AgGaSiSe₄ is a semiconductor with a band gap of 2.63 eV. Ag₆HgSiSe₆ is a semiconductor whose band gap is 1.0 eV. The accepted value for the band gap of AgI (wurtzite) is approximately 3.0 eV. What is the band gap of Ag₂Te? It is approximately 0.06 eV. The conduction band of Ag₂SO₃ lies around 3.31 eV above its valence band. The conduction band of AgInTe₂ lies approximately 0.96 eV above its valence band.